Reported measurements

Researchers measured Ti0.3U0.7 (γ, chemical interdiffusion, for Ti-U, 1223 to 1348 K) and found that its diffusion prefactor D0 is 0.0016 cm²/s. Researchers measured SiO2 (amorphous, film, combined fit to two data sets, for Ga, 1073 to 1523 K) and found that its diffusion prefactor D0 is 0.00052 cm²/s. Researchers measured Nb (polycrystal, for Zr, 1855 to 2357 K) and found that its diffusion prefactor D0 is 0.47 cm²/s. When Pd0.6Ag0.4 (foil not annealed, for H) is measured, the diffusion prefactor D0 is 0.0019 cm²/s. Researchers measured GaAs (for Ag) and found that its diffusion prefactor D0 is 0.007 cm²/s. When Ag (chemical diffusion, 0-8.5 at.% Mn, for Mn, 849 to 1206 K) is measured, the diffusion prefactor D0 is 0.18 cm²/s. Researchers measured Al0.9675Zn0.0211Mg0.0114 (polycrystal, for Zn, 688 to 848 K) and found that its diffusion prefactor D0 is 0.31 cm²/s. Researchers measured NiO (bulk (lattice) diffusion, for Co) and found that its diffusion prefactor D0 is 0.025 cm²/s. When GaAs (low doping, neutral-vacancy term, for Be) is measured, the diffusion prefactor D0 is 7e-06 cm²/s. When KF (Fm-3m, NaCl structure, for K, 853 to 1113 K) is measured, the diffusion prefactor D0 is 2 cm²/s. Researchers measured Si (effective diffusivity of interstitial, kick-out mechanism, highly dislocated Si, for Zn, 1143 to 1483 K) and found that its diffusion prefactor D0 is 0.64 cm²/s. Researchers measured InAs (slow diffusion component, for Cd) and found that its diffusion prefactor D0 is 0.00074 cm²/s.